Reported measurements

When KPF6 (3s, charging-corrected, relative to vacuum, for K) is measured, the core-level binding energy is 37.2 eV.
Researchers measured InCl (3d5/2, for In) and found that its core-level binding energy is 445.1 eV.
When Cu (3p, Ni Fermi edge zero, for Cu) is measured, the core-level binding energy is 75.14 eV.
Researchers measured (Ta2O5)0.85(TiO2)0.15 (film, 4d5/2, for Ta) and found that its core-level binding energy is 230.4 eV.
Researchers measured FeSO4 (S 2p, referenced to C 1s = 285.0 eV, for S) and found that its core-level binding energy is 169.6 eV.
When Rh (3p3/2, for Rh) is measured, the core-level binding energy is 496 eV.
When Gd (4s, multiplet split, for Gd) is measured, the core-level binding energy is 378.6 eV.
When Sb2O3 (4d, for Sb) is measured, the core-level binding energy is 34 eV.
When Y2O3 (film, 3d5/2, for Y) is measured, the core-level binding energy is 157.5 eV.
Researchers measured PrOCl (Cl 2p main peak, before sputtering, C 1s at 284.6 eV, for Cl) and found that its core-level binding energy is 198.8 eV.
Researchers measured CrN (Cr 2p3/2, component peak on worn CrMoN film surface, for Cr) and found that its core-level binding energy is 575.8 eV.
Researchers measured RbI (4d5/2, for I) and found that its core-level binding energy is 49 eV.
When K (3p, for K) is measured, the core-level binding energy is 18.3 eV.
When Y2O2Bi (film, 3d5/2, film with incidental F doping, C 1s at 284.8 eV, for Y) is measured, the core-level binding energy is 157.9 eV.
Researchers measured Ca5(PO4)3F (fluorapatite, 1s, for F) and found that its core-level binding energy is 684.3 eV.
Researchers measured Co (3s1/2, for Co) and found that its core-level binding energy is 101 eV.